Values from experiment

When EuBr2 is measured, the melting point is 956.15 K.
When AsI3 is measured, the melting point is 419.15 K.
Researchers measured BrTeOF5 and found that its melting point is 198 K.
When Tl9LaTe6 is measured, the melting point is 800 K.
When CuI is measured, the melting point is 879.15 K.
When ZrN is measured, the melting point is 3260 K.
Researchers measured Se and found that its melting point is 495 K.
Researchers measured CdIn2S4 and found that its melting point is 1378 K.
Researchers measured BiSe (hexagonal) and found that its melting point is 880 K.
Researchers measured ZnS and found that its melting point is 1925 K.
Researchers measured La2(Zr0.7Ce0.3)2O7 and found that its melting point is 2413 K.
When NaF is measured, the melting point is 1296 K.